composition & method & density [g/cm³] \\
\hline
CaAl2Si7O18(H2O)7 (stellerite, specific gravity of mineral) & experiment & 2.12 \\
Pd (initial density of shock-compression sample) & experiment & 11.95 \\
Ta3P & experiment & 14.746 \\
Ni & experiment & 8.94 \\
Ca2SiO4 (β, printed as relative density) & experiment & 3.28 \\
NiFe2O4 (Fd-3m, trevorite, observed specific gravity, natural mineral) & experiment & 5.164 \\
BeP2 & experiment & 2.49 \\
NaAlSi2O6 (jadeite, specific gravity, approximate, natural gem material) & experiment & 3.32 \\